## Cu0.65Zn0.35 (brass, nominal 65% Cu-35% Zn, 273 K)
Measured results
thermal conductivity: 120 W/(m K)

## Al2O3 (ceramic, α (corundum), 373 K)
Measured results
thermal conductivity: 28.9 W/(m K)

## Ir (600 K)
Measured results
thermal conductivity: 138 W/(m K)

## BiSbTe1.5Se1.5 (nanostructured bulk, total conductivity, 523 K)
Measured results
thermal conductivity: 0.667 W/(m K)

## Cu (film, electrodeposited, 250 K)
Measured results
thermal conductivity: 400 W/(m K)

## Pt0.950Au0.050 (composition converted from wt%)
Measured results
thermal conductivity: 43 W/(m K)

## SiO2 (quartz, along a, 366 K)
Measured results
thermal conductivity: 5.19 W/(m K)

## C (monolayer, graphene, suspended, CVD-grown, in the basal plane, 350 K)
Measured results
thermal conductivity: 2500 W/(m K)